Laboratory data

Cu (polycrystal, specific gravity, deoxidised copper, 298 K) | experimental | density 8.9 g/cm³
KTa2O5F (tetragonal bronze) | experimental | density 6.66 g/cm³